Reported measurements

Nb0.7V0.3 was studied experimentally, and its unit cell equals a = 3.24 Å.
W2N (Fm-3m, NaCl type) was studied experimentally, and its unit cell equals a = 4.118 Å.
As measured, Er2Sr6Na2(PO4)6F2 (P63/m, apatite) is found to have a unit cell of a = 9.605 Å, c = 7.112 Å.
As measured, Eu (cI2, 298 K) is found to have a unit cell of a = 4.583 Å.
As measured, BN (P-6m2, α-BN, graphite type) is found to have a unit cell of a = 2.504 Å, c = 6.674 Å.
WBe2 (P63/mmc, MgZn2 type) was studied experimentally, and its unit cell equals a = 4.437 Å, c = 7.274 Å.
As measured, LaK(MoO4)2 (I41/a, scheelite type) is found to have a unit cell of a = 5.42 Å, c = 12.11 Å.
As measured, FePb3Sn4Sb2S14 (cylindrite, H component full unit cell of misfit layer structure) is found to have a unit cell of c = 37.92 Å.
As measured, Li0.99Ni1.01O2 (R-3m, powder, α-NaFeO2 type) is found to have a unit cell of a = 2.884 Å, c = 14.21 Å.
As measured, FeS2 (Pa-3, C2 (pyrite type)) is found to have a unit cell of a = 5.42 Å.
La1.7Sr0.3CuO4 (I4/mmm, powder, K2NiF4 type, nominal Sr content, oxygen content not fixed) was studied experimentally, and its unit cell equals a = 3.766 Å, c = 13.259 Å.
As measured, Nb2C (α, orthorhombic) is found to have a unit cell of a = 10.92 Å.
RbCoF3 (Pm-3m, cubic perovskite, 298 K) was studied experimentally, and its unit cell equals a = 4.138 Å.
As measured, Rb3TaO8 (K3CrO8 type) is found to have a unit cell of a = 7.06 Å, c = 8.07 Å.
As measured, Mg3Pr (Fm-3m, BiF3 type) is found to have a unit cell of a = 7.43 Å.
As measured, K5HMn3V12O39(H2O)10 (triclinic) is found to have a unit cell of a = 11.82 Å, b = 16.56 Å, c = 11.26 Å.